Laboratory data

Experiments find that Mn(UO2)2(PO4)2(H2O)8 (lehnerite, P21/n setting) has a unit cell of a = 7.04 Å, b = 17.16 Å, c = 6.95 Å.

Experiment gives Ti2SnC (211 MAX phase) a unit cell of a = 3.163 Å, c = 13.679 Å.

Experiments find that AgInS2 (I-42d, chalcopyrite) has a unit cell of a = 5.88 Å, c = 11.2 Å.

Experiments find that YbGaO3 (orthorhombic perovskite-like) has a unit cell of a = 5.208 Å, b = 5.51 Å, c = 7.49 Å.

Experiments find that Cr0.014U0.986 (β-U, 993 K) has a unit cell of a = 10.763 Å, c = 5.652 Å.

Experiment gives ZnGa2S4 (defect chalcopyrite (uncertain), 298 K) a unit cell of a = 5.274 Å, c = 10.44 Å.

Experiments find that NaVO3 (monoclinic cell) has a unit cell of a = 10.53 Å, b = 9.465 Å, c = 5.864 Å.

Experiment gives K2BaNi(NO2)6 (J2_1 or related cubic structure) a unit cell of a = 10.69 Å.

Experiments find that CuTe2 has a unit cell of a = 6.6 Å.

Experiment gives NdBaSrCu3O6.9 (tetragonal, oxygen content approximate) a unit cell of c = 11.64 Å.

Experiments find that Ca3Co3.9In0.1O9 (ceramic, misfit-layered, b2 of two misfit sublattices, nominal composition) has a unit cell of b = 2.812 Å.

Experiment gives K2PbCu4O2(SO4)4 (eleomelanite, natural crystal with minor Ca) a unit cell of a = 9.399 Å, c = 18.229 Å.

Experiment gives CuGa0.75In0.25S1.5Se0.5 (film, chalcopyrite, sphalerite subcell, spray-pyrolysed) a unit cell of a = 5.56 Å.

Experiment gives NiGeF6(H2O)6 (R-3m) a unit cell of a = 9.45 Å, c = 9.8 Å.

Experiment gives Ag7GeSe5I (cubic) a unit cell of a = 11.002 Å.

Experiment gives Mn3O4 (I41/amd, α) a unit cell of a = 5.75 Å, c = 9.42 Å.

Experiments find that Ca10(PO4)6FCl (powder, apatite) has a unit cell of a = 9.544 Å, c = 6.841 Å.

Experiments find that (Tl0.65Hg0.35)2Sr2Ca2Cu3O9.65 (I4/mmm, polycrystal, 2223, nominal composition, as-prepared; refined cation composition differs, 298 K) has a unit cell of a = 3.813 Å, c = 34.723 Å.

Experiment gives Al0.3Si5.7N7.7O0.3 (β) a unit cell of a = 7.613 Å, c = 2.914 Å.

Experiments find that Zn3(VO4)2 (powder, orthorhombic) has a unit cell of a = 8.299 Å, b = 11.52 Å, c = 6.111 Å.

Experiment gives Se (γ, hexagonal) a unit cell of a = 4.36 Å.

Experiments find that Be2C (Fm-3m, antifluorite) has a unit cell of a = 4.339 Å.

Experiment gives TlBH4 (Fm-3m, NaCl type) a unit cell of a = 6.882 Å.

Experiment gives Mn1.577Fe1.423O4 (Fd-3m, spinel, quenched after annealing at 1210 °C, 298 K) a unit cell of a = 8.517 Å.

Experiment gives NiVO3 (triclinic distorted ilmenite, 298 K) a unit cell of a = 4.935 Å, b = 5.377 Å, c = 4.903 Å.

Experiment gives BaSO4 (baryte) a unit cell of a = 8.884 Å, b = 5.457 Å, c = 7.157 Å.

Experiment gives Fe2P4O12 (Cu2P4O12 type cyclotetraphosphate) a unit cell of a = 11.952 Å, b = 8.359 Å, c = 9.932 Å.

Experiments find that BaSm0.5Nb0.5O3 (perovskite, cubic or pseudocubic cell) has a unit cell of a = 4.248 Å.

Experiments find that CaZr(Si6O15)(H2O)3 (armstrongite) has a unit cell of a = 14.04 Å, b = 14.16 Å, c = 7.81 Å.

Experiment gives Sr0.98AlEu0.02Si4N7 (α, orthorhombic) a unit cell of a = 11.705 Å.

Experiments find that CaYMnTiO6 (distorted perovskite, pseudocell referred to perovskite subcell, a = c; sample contains some Y2O3, 298 K) has a unit cell of a = 3.84 Å, b = 3.77 Å, c = 3.84 Å.

Experiment gives Cu3Ag2Pb3Bi7S16 (berryite) a unit cell of a = 12.703 Å, b = 4.03 Å, c = 28.295 Å.